Experimental results

## CuInTe2 (direct, optical and electrical conductivity)
Experimental results
band gap: 1.0 eV

## FeY6Si2Se14 (hexagonal)
Experimental results
band gap: 1.1 eV

## GaInP2 (film, direct, partially CuPt-B ordered, order parameter 0.23, electro-absorption, 298 K)
Experimental results
band gap: 1.9 eV

## Si3N4 (Fd-3m, γ, spinel, direct)
Experimental results
band gap: 5.0 eV

## In2O3 (Ia-3, bixbyite, indirect, from optical absorption, approximate)
Experimental results
band gap: 2.7 eV

## Si (film, apparent gap, heavily As-doped n+, about 1e20 cm-3, narrowed by doping, base current Arrhenius plot)
Experimental results
band gap: 1.0 eV

## Cd3P2 (tetragonal)
Experimental results
band gap: 0.6 eV

## InN (P63mc, film, wurtzite, corrected to zero carrier density (Burstein-Moss shift and renormalization), spectroscopic ellipsometry, 298 K)
Experimental results
band gap: 0.7 eV

## SiC (β, indirect, 300 K)
Experimental results
band gap: 2.2 eV

## Si (indirect, 77 K)
Experimental results
band gap: 1.2 eV

## GaP (indirect, low temperature)
Experimental results
band gap: 2.3 eV

## MnF2 (P42/mnm, rutile)
Experimental results
band gap: 9.0 eV

## MgO
Experimental results
band gap: 7.3 eV

## MoTe2 (resistivity versus temperature)
Experimental results
band gap: 1.0 eV

## AlSb (0 K value from Varshni fit to temperature dependence, 0 K)
Experimental results
band gap: 1.7 eV

## SnSe (orthorhombic, indirect, 300 K)
Experimental results
band gap: 0.9 eV